TaC (537 K) by measurement -> thermal conductivity 40.7 W/(m K)
Al6Si2O13 (mullite, single crystal or low-porosity sintered, 1273 K) by measurement -> thermal conductivity 4.18 W/(m K)
ZnS (293 K) by measurement -> thermal conductivity 27.2 W/(m K)
K (336.8 K) by measurement -> thermal conductivity 98.5 W/(m K)
Mg by measurement -> thermal conductivity 171 W/(m K)
TiNiSn (half-Heusler, total, approximate, 298 K) by measurement -> thermal conductivity 8 W/(m K)
B (highest-purity specimen, 500 K) by measurement -> thermal conductivity 12 W/(m K)
SiO2 (quartz, in the basal plane, 323 K) by measurement -> thermal conductivity 6.19 W/(m K)